Reported measurements

Task: give the experimental result for BaSO4 (barite, 298 K).
Answer: elastic constant C33 108 GPa

Task: give the experimental result for Re (adiabatic, 298 K).
Answer: elastic constant C33 683 GPa

Q: What elastic constant C33 has been measured for Zr (P63/mmc, α)?
A: 165 GPa.

Task: give the experimental result for Ti (P63/mmc, hcp, 73 K).
Answer: elastic constant C33 189 GPa